formula	activation energy of diffusion (measured) [kcal/mol]
Ta (bcc, approximate value, for C)	38
Fe (Im-3m, polycrystal, α, for Co, 1098 to 1163 K)	62.3
Cu0.99Zn0.01 (chemical diffusion, for Zn, 1053 to 1188 K)	40
Th (polycrystal, β, for Fe)	17.1
Co0.89Ni0.11 (polycrystal, paramagnetic region, for Ni, 1417 to 1570 K)	62.7
Cu (Fm-3m, fcc, for Ag)	46.5
Co0.074Ti0.926 (polycrystal, for Ti, 1076 to 1484 K)	38.9
Fe0.7365Ni0.241Nb0.0225 (for Fe, 1273 to 1473 K)	95.5
BeO (cation self-diffusion, for Be)	115
Cr0.517Fe0.483 (for Fe, 1273 to 1473 K)	68.8
W (polycrystal, for U, 1973 to 2473 K)	103.5